Laboratory data

formula, source, monoclinic angle β [°]
"Li2Si2O5 (room-temperature form, monoclinic)", experimental, 90
NaNiO2 (O'3), experimental, 110